Values from experiment

formula, source, birefringence
"CaCO3 (R-3c, calcite, visible)", experimental, 0.17
"Zn4Si2O7(OH)2(H2O) (at 589 nm, hemimorphite)", experimental, 0.02
"NaAlSi3O8 (at 589 nm, albite, approximate value)", experimental, 0.01
"SnO2 (at 589 nm, cassiterite)", experimental, 0.097
"SiO2 (C2/c, at 589 nm, coesite)", experimental, 0.005
"SiO2 (at 656 nm, quartz)", experimental, 0.00903
"Mg4Si6O15(OH)2(H2O)6 (at 589 nm, sepiolite)", experimental, 0.02
"SiC (at 486 nm, α)", experimental, 0.048
"Na2Al2Si3O10(H2O)2 (at 589 nm, natrolite)", experimental, 0.012
"Mg3Si4O10(OH)2 (at 589 nm, talc)", experimental, 0.04
"SiC (at 589 nm, hexagonal (synthetic moissanite))", experimental, 0.043
"AlO(OH) (at 589 nm, diaspore)", experimental, 0.04